- Co (P63/mmc, hcp (A3)): heat capacity (lab-measured) 24.66 J/(mol K)
- Ca (Fm-3m, face centered cubic, 298 K): heat capacity (lab-measured) 25.3 J/(mol K)
- Bi2S3 (Pnma, 298 K): heat capacity (lab-measured) 122.2 J/(mol K)
- CaCO3 (Pnma, aragonite, 298 K): heat capacity (lab-measured) 82.31 J/(mol K)
- InCl3 (C2/m, 298 K): heat capacity (lab-measured) 95.3 J/(mol K)
- Mg2SiO4 (Pnma, forsterite, 300 K): heat capacity (lab-measured) 119.1 J/(mol K)
- Se (mean over range, 273 to 373 K): heat capacity (lab-measured) 26.1 J/(mol K)
- MgF2: heat capacity (lab-measured) 63.77 J/(mol K)
- PbSO4 (298 K): heat capacity (lab-measured) 104 J/(mol K)
- Ca(VO3)2 (298 K): heat capacity (lab-measured) 166.8 J/(mol K)
- HfO2: heat capacity (lab-measured) 60.27 J/(mol K)
- BaCl2 (mean over 0-100 C, 273 to 373 K): heat capacity (lab-measured) 79.2 J/(mol K)